| composition | Young's modulus [GPa], measured |
|---|---|
| Cr2N (hexagonal) | 314 |
| Al (99.4% purity) | 69 |
| V (Im-3m, bcc, 673 K) | 123 |
| W (fibre) | 410 |
| Cr (polycrystal, electrolytic, 673 K) | 227 |
| ZrB2 (ceramic, 99.4% dense, 0.5 wt% C sintering aid, 298 K) | 524 |
| Au (fully annealed bulk, 300 K) | 77 |
| LaFeO3 (ceramic) | 213 |
| Ni78Si10B12 (amorphous) | 64 |
| Ti0.7163Cr0.2837 (Im-3m, polycrystal, β (bcc), VRH average of measured single-crystal constants, brine quenched, 298 K) | 110 |
| Al2O3 (ceramic, 99.9% alumina, transparent grade) | 393 |
| Fe (Im-3m, α (bcc), 93 K) | 222 |